Reported measurements

Researchers measured NaOH(H2O) and found that its density is 1710 kg/m³.
Researchers measured Ni0.49Fe0.51 (approximate composition, typical value) and found that its density is 8220 kg/m³.